Reported measurements

When Co (P63/mmc, α, close-packed hexagonal, 293 K) is measured, the density is 8.832 g/cm³.
Researchers measured NH4HSO4 (orthorhombic) and found that its density is 1.82 g/cm³.
When TiO2 (theoretical (fully dense)) is measured, the density is 4.25 g/cm³.
Researchers measured Mg3(PO4)2(H2O)8 (C2/c, bobierrite) and found that its density is 2.195 g/cm³.
When Al2O3 (ceramic, 99.7% Al2O3 + 0.25% MgO, 0.2% porosity) is measured, the density is 3.9 g/cm³.
Researchers measured RuAs2 (Pnnm, marcasite, from X-ray cell) and found that its density is 8.25 g/cm³.
Researchers measured NH4Nd(SO4)2(H2O)4 (P21/c, directly measured) and found that its density is 2.584 g/cm³.
When K (cubic, 298 K) is measured, the density is 0.851 g/cm³.
Researchers measured NdN (cubic) and found that its density is 7.7 g/cm³.
When PbCu(OH)2SO4 (linarite) is measured, the density is 5.23 g/cm³.
When Tl2Cr2O7 (293 K) is measured, the density is 5.572 g/cm³.
When MgCO3(H2O)5 is measured, the density is 1.73 g/cm³.
When NiBr2 is measured, the density is 5.1 g/cm³.
When FeAs2 (Pnnm, orthorhombic, 300 K) is measured, the density is 7.477 g/cm³.
Researchers measured Co (α (hcp), 293 K) and found that its density is 8.89 g/cm³.
Researchers measured KFe2S3 (Cmcm, rasvumite) and found that its density is 3.1 g/cm³.
When InSbSe3 (α, orthorhombic) is measured, the density is 6.07 g/cm³.
When Si (Fd-3m, diamond, 293 K) is measured, the density is 2.326 g/cm³.
Researchers measured Ho2O3 (cubic) and found that its density is 8.35 g/cm³.
When SiO2 (not fused silica) is measured, the density is 2.6 g/cm³.
Researchers measured GaAs (298 K) and found that its density is 5.3 g/cm³.
Researchers measured NaHPO3(H2O)3 and found that its density is 1.849 g/cm³.
When La2(SO4)3 (orthorhombic) is measured, the density is 3.6 g/cm³.
When NiTiO3 is measured, the density is 5.097 g/cm³.
When Pb (Fm-3m, fcc, calculated from X-ray cell) is measured, the density is 11.341 g/cm³.
When CuCl (cubic crystals) is measured, the density is 4.14 g/cm³.
Researchers measured CaSiO3 (wollastonite) and found that its density is 2.92 g/cm³.
When Be3Al2Si6O18 (298 K) is measured, the density is 2.64 g/cm³.
Researchers measured TaN and found that its density is 14.4 g/cm³.
When Be3Al2Si6O18 (P6/mcc, beryl, specific gravity, rounded) is measured, the density is 2.75 g/cm³.
When NiAl (298 K) is measured, the density is 5.9 g/cm³.
When P2S5 (P4S10) is measured, the density is 2.09 g/cm³.